Task: give the experimental result for Y (Im-3m, bcc).
Answer: melting point 1509 °C

Q: What melting point has been measured for Li1.08Zn0.92Ge (incongruent, peritectic decomposition)?
A: 620 °C.